Laboratory data

[measured] Fe2(PO4)O (Pnma, powder, α): magnetic order = antiferromagnetic